Energy gap
- Al0.4Ga0.6Sb: 1.16 eV
- MnAl6: 0 eV
- Cu2MnAl: 0 eV
- Os4Al13: 0 eV